Reported measurements

formula, source, thermal conductivity [W/(m K)]
"C (Fd-3m, diamond, type IIa, 80 K)", lab-measured, 15000
"C (monolayer, graphene, exfoliated single layer supported on amorphous SiO2, in the basal plane)", lab-measured, 600
"Si (amorphous, film, sputtered film, out-of-plane, 298 K)", lab-measured, 1.44
"CaGdAlO4 (I4/mmm, undoped, along c)", lab-measured, 6.9
"Al (99.5% pure, 273 to 373 K)", lab-measured, 221
"Cu (natural crystal, 83.15 K)", lab-measured, 594
"B4C (ceramic, hot-pressed, 2-5% porosity, 1273 K)", lab-measured, 12
"ZnCr2Se4 (Fd-3m, polycrystal, spinel, hot-pressed, over 90% dense, 298 K)", lab-measured, 3.1
Ge (lattice part), lab-measured, 58.6
"Ti (99.0% purity, 1089 K)", lab-measured, 21.5
Mn, lab-measured, 7.81
Cu (293 K), lab-measured, 372
FeSi (293 K), lab-measured, 10.13
"Ca2.5Bi0.5Co4O9 (polycrystal, 973 K)", lab-measured, 1.37
"NH4H2PO4 (I-42d, along c)", lab-measured, 0.71
"Mg (P63/mmc, hcp, 373 K)", lab-measured, 151
Sb (273 to 323 K), lab-measured, 21
Au (73 K), lab-measured, 356
Cu (300 K), lab-measured, 401.9
"Pb0.98Na0.02Te(MgTe)0.02 (lattice part, 923 K)", lab-measured, 0.78
SiC (1500 K), lab-measured, 29.9
"Ag (high purity, 293 K)", lab-measured, 429
Mo (160 K), lab-measured, 143.7
"C (graphite, along c)", lab-measured, 2.2
KCl (187 K), lab-measured, 12
Na2HPO4(H2O)12 (305 K), lab-measured, 0.514
"Si3N4 (ceramic, hot-pressed with sintering aids)", lab-measured, 30
"Al2O3 (ceramic, sample density 3.8 g/cm3, 673 K)", lab-measured, 13
"Kr (solid, 20 K)", lab-measured, 1.2
Ru, lab-measured, 116.3
Mg (473 K), lab-measured, 152
"Si3N4 (amorphous, 298 K)", lab-measured, 2.1